Measured properties

composition & method & Néel temperature [K] \\
\hline
FeGe (hexagonal) & experiment & 400 \\
CsO2 & experiment & 9.5 \\
CeZn & experiment & 36 \\
FeS & experiment & 600 \\
CoMn2O4 & experiment & 70 \\
CeTl (Pm-3m, CsCl type) & experiment & 25.5 \\
EuTe (Fm-3m, NaCl type) & experiment & 9.64 \\
BaNiF4 & experiment & 70 \\
Er0.75Pr0.25 (polycrystal) & experiment & 43.4 \\
TbIr2Si2 (I4/mmm, ThCr2Si2 type) & experiment & 80 \\
CuFeO2 (delafossite, paramagnetic to partially disordered state; second transition at 11 K) & experiment & 14 \\
Tm (hexagonal sites) & experiment & 58 \\
Er0.95Th0.05 (P63/mmc, hcp, onset of c-axis modulated order) & experiment & 68 \\
NdFeO3 (orthorhombic distorted perovskite, canted antiferromagnet, printed as Curie temperature) & experiment & 693 \\
FeOOH (γ (lepidocrocite), well crystallized bulk, approximate) & experiment & 73 \\
Bi2Fe4O9 & experiment & 264 \\